## (NH4)2FeCl5(H2O)
Measured results
density: 2 g/cm³

## LaI3 (orthorhombic)
Measured results
density: 5.6 g/cm³